GaAs (Al-Ga interdiffusion, GaAs-rich limit, for Al) was studied experimentally, and its activation energy of diffusion equals 4.3 eV.

Si (interstitial diffusion, for Mn, 1173 to 1473 K) was studied experimentally, and its activation energy of diffusion equals 0.63 eV.

CdTe (surface related effects, for Cu) was studied experimentally, and its activation energy of diffusion equals 0.64 eV.

Ge (for Zn, 873 to 1173 K) was studied experimentally, and its activation energy of diffusion equals 2.7 eV.

As measured, Cu (for Al) is found to have an activation energy of diffusion of 1.7 eV.

Ag (lattice self-diffusion, for Ag) was studied experimentally, and its activation energy of diffusion equals 2 eV.

CdTe (Cd-saturated crystals, for Te, 783 to 1203 K) was studied experimentally, and its activation energy of diffusion equals 1.4 eV.

ZnTe (for Te, 948 to 1023 K) was studied experimentally, and its activation energy of diffusion equals 3.8 eV.

CdS (for Cu, 573 to 973 K) was studied experimentally, and its activation energy of diffusion equals 1.1 eV.

GaAs (F-43m, zincblende, for Ag) was studied experimentally, and its activation energy of diffusion equals 2.3 eV.

CdSe (for Se) was studied experimentally, and its activation energy of diffusion equals 1.6 eV.

As measured, Si (intrinsic, for P) is found to have an activation energy of diffusion of 3.5 eV.